Experimental results

- Zr4Rh2N (Fd-3m, eta (filled Ti2Ni type)): unit cell (experimental) a = 12.34 Å
- AgAl11O17 (P63/mmc, β-alumina, ion-exchanged from Na β-alumina with about 25% excess soda): unit cell (experimental) a = 5.594 Å, c = 22.498 Å
- Mg1.1Si1.61O6H2.66 (P-31m, phase D): unit cell (experimental) a = 4.77 Å, c = 4.341 Å
- TlSmSe2 (monoclinic): unit cell (experimental) a = 7.45 Å, b = 16.42 Å, c = 4.29 Å